Reported measurements

Q: What melting point has been measured for SrCl2?
A: 848 °C.

Q: What melting point has been measured for NiSi2?
A: 993 °C.

Q: What melting point has been measured for Co(NO3)2(H2O)6?
A: 57 °C.

Task: give the experimental result for Li2SO4 (α).
Answer: melting point 870 °C

Task: give the experimental result for S (β, monoclinic).
Answer: melting point 119 °C

Task: give the experimental result for Li4Br(OH)3 (incongruent).
Answer: melting point 310 °C

Task: give the experimental result for BaAl12O19.
Answer: melting point 1920 °C

Q: What melting point has been measured for RhGe?
A: 1300 °C.

Task: give the experimental result for K2PbCl4.
Answer: melting point 490 °C

Task: give the experimental result for ZnCl2.
Answer: melting point 313 °C

Task: give the experimental result for Na2CO3(H2O)10 (approximate).
Answer: melting point 33 °C

Task: give the experimental result for EuO.
Answer: melting point 1970 °C